Measured properties

## V (dilute limit, for H)
Experimental results
activation energy of diffusion: 0.045 eV

## Si (total, electronically intrinsic conditions, for P)
Experimental results
activation energy of diffusion: 3.4 eV

## Si (vacancy-limited, interstitial-substitutional mechanism, reanalysed data, for Au, 973 to 1573 K)
Experimental results
activation energy of diffusion: 3.1 eV

## Hf (α (hcp), self-diffusion, second of two listed values, for Hf)
Experimental results
activation energy of diffusion: 3.6 eV

## Si (interstitial Fe+, intrinsic Si, for Fe, 303 to 673 K)
Experimental results
activation energy of diffusion: 0.69 eV

## GaAs (for S, 700 to 1250 K)
Experimental results
activation energy of diffusion: 1.9 eV

## Pd (fcc, low H concentration, for H, 230 to 900 K)
Experimental results
activation energy of diffusion: 0.23 eV

## Na (effective single-mechanism value, for Na)
Experimental results
activation energy of diffusion: 0.44 eV

## CsBr (for Cs, 593 to 823 K)
Experimental results
activation energy of diffusion: 1.5 eV

## Au (self-diffusion, for Au)
Experimental results
activation energy of diffusion: 1.8 eV

## Ag2S (α, for Cu)
Experimental results
activation energy of diffusion: 0.14 eV

## In (for Ag, along c)
Experimental results
activation energy of diffusion: 0.5 eV

## MgO (self-diffusion, probably extrinsic region, for Mg)
Experimental results
activation energy of diffusion: 3.4 eV

## Ni (self-diffusion, for Ni)
Experimental results
activation energy of diffusion: 2.7 eV

## Si (for Si, 1128 to 1448 K)
Experimental results
activation energy of diffusion: 4.7 eV

## Si (effective diffusivity of interstitial, kick-out mechanism, highly dislocated Si, for Zn, 1143 to 1483 K)
Experimental results
activation energy of diffusion: 1.9 eV

## Fe (γ, for C)
Experimental results
activation energy of diffusion: 1.4 eV

## Ti66.4Al33.6 (P63/mmc, DO19, for Ti)
Experimental results
activation energy of diffusion: 3.1 eV

## Zr (Im-3m, β, bcc, lattice self-diffusion, for Zr)
Experimental results
activation energy of diffusion: 1.2 eV

## Th (Im-3m, β, bcc, for N, 1723 to 1973 K)
Experimental results
activation energy of diffusion: 0.74 eV

## Si (singly positive vacancy component, for Ga)
Experimental results
activation energy of diffusion: 3.9 eV

## Si (intrinsic Si, neutral-vacancy component, for As)
Experimental results
activation energy of diffusion: 3.4 eV

## Tl (P63/mmc, hcp, for Tl, along a)
Experimental results
activation energy of diffusion: 0.98 eV

## Si (amorphous, film, hydrogenated a-Si:H, p-type, 1000 ppm gas-phase boron doping, deuterium tracer, for H, 403 to 573 K)
Experimental results
activation energy of diffusion: 1.4 eV

## Si (neutral-vacancy component, for B)
Experimental results
activation energy of diffusion: 3.5 eV

## Ca5(PO4)3F (fluorapatite, high-temperature term of two-term fit, for Ca, in the basal plane, 1000 to 1800 K)
Experimental results
activation energy of diffusion: 6 eV

## Si (singly negative defect contribution to intrinsic diffusivity, for P)
Experimental results
activation energy of diffusion: 4 eV

## CaF2 (for Ca, 1260 to 1519 K)
Experimental results
activation energy of diffusion: 4.2 eV

## Fe (γ, 0-20 wt% Mn, carbon-free, for Mn, 1223 to 1723 K)
Experimental results
activation energy of diffusion: 2.9 eV

## Cu (fcc, for Cu)
Experimental results
activation energy of diffusion: 2.1 eV

## PbF2 (β (cubic), fluorine motion, doped with 0.02-0.12 wt% NaF, for F, 223 to 433 K)
Experimental results
activation energy of diffusion: 0.29 eV

## InSb (low D0, for Co)
Experimental results
activation energy of diffusion: 0.39 eV